EuO | measured | Curie temperature 69.33 K
Ni2MnGa (Fm-3m, L2_1) | measured | Curie temperature 376 K
YFe0.8Mn0.1Al0.1O3 (weak ferromagnet (canted antiferromagnet)) | measured | Curie temperature 512 K
Pd0.9895Mn0.0105 | measured | Curie temperature 3.9 K
EuI2 (monoclinic) | measured | Curie temperature 5 K
MnRhAs (powder, onset of ferromagnetic component on cooling; antiferromagnetic again below 156.9 K) | measured | Curie temperature 190.5 K
MnFeF5(H2O)2 (powder, ferrimagnetic ordering temperature, extrapolated) | measured | Curie temperature 38 K
Sc0.759In0.241 (P63/mmc, DO19) | measured | Curie temperature 5.5 K
La0.7Sr0.3Mn0.95Ti0.05O3 | measured | Curie temperature 307 K
LaMn2Ge2 | measured | Curie temperature 306 K
Cu2MnAl (Heusler, approximate) | measured | Curie temperature 600 K
Y2GdFe5O12 (Ia-3d, polycrystal, garnet) | measured | Curie temperature 560 K
CoFe2O4 | measured | Curie temperature 790 K
Y0.3Ca2.7Fe3.65V1.35O12 | measured | Curie temperature 494 K
TmPt2Al3 (polycrystal, YPt2Al3 type) | measured | Curie temperature 4.7 K
NdOs2 | measured | Curie temperature 22 K
Eu0.98Gd0.02O (approximate value, about 2% Gd doping) | measured | Curie temperature 140 K
FeO(OH) (δ (feroxyhyte)) | measured | Curie temperature 450 K
EuLuCuTe3 (ferromagnet) | measured | Curie temperature 3 K
SrCr3.2Fe8.8O19 | measured | Curie temperature 580 K
Fe5GeTe2 (28 nm thick) | measured | Curie temperature 310 K
Fe3O4 (ferrimagnet) | measured | Curie temperature 860 K
La0.6Sr0.4MnO3 | measured | Curie temperature 361 K
Co | measured | Curie temperature 1400 K
URhGe (Pnma, TiNiSi type) | measured | Curie temperature 10 K
Dy (transition from antiferromagnetic to ferromagnetic state) | measured | Curie temperature 85 K
PbFe12O19 | measured | Curie temperature 725 K
La0.875Sr0.125MnO3 | measured | Curie temperature 180 K
LaFe11.7Si1.3N1.3 | measured | Curie temperature 230 K
Gd0.67Y0.33 | measured | Curie temperature 211 K
Ho (transition from antiferromagnetic to ferromagnetic) | measured | Curie temperature 20 K
Pd3Fe (polycrystal, atomically ordered) | measured | Curie temperature 540 K